Experimental results

Researchers measured NH4F (solid, 298 K) and found that its formation enthalpy is -464 kJ/mol.
When CsOH (298 K) is measured, the formation enthalpy is -417 kJ/mol.
When PbTe (cubic) is measured, the formation enthalpy is -71 kJ/mol.
Researchers measured EuBr2 (tetragonal) and found that its formation enthalpy is -745 kJ/mol.
Researchers measured Mg5Hg2 (298 K) and found that its formation enthalpy is -166 kJ/mol.
When HgS (black, 298 K) is measured, the formation enthalpy is -54 kJ/mol.
When SrI2(H2O)1 is measured, the formation enthalpy is -887 kJ/mol.
Researchers measured KI (298 K) and found that its formation enthalpy is -328 kJ/mol.
When CrN is measured, the formation enthalpy is -120 kJ/mol.
When Ca3(PO4)2 (alpha) is measured, the formation enthalpy is -4110 kJ/mol.
When BaI2 (Pnma, C23, 298 K) is measured, the formation enthalpy is -605 kJ/mol.
Researchers measured SnI2 (298 K) and found that its formation enthalpy is -152 kJ/mol.
Researchers measured Fe2O3 (298 K) and found that its formation enthalpy is -826 kJ/mol.
Researchers measured P4O10 (relative to red phosphorus, 298 K) and found that its formation enthalpy is -2940 kJ/mol.
When Sb2S3 (amorphous, orange) is measured, the formation enthalpy is -151 kJ/mol.
When NbBr5 (298 K) is measured, the formation enthalpy is -556 kJ/mol.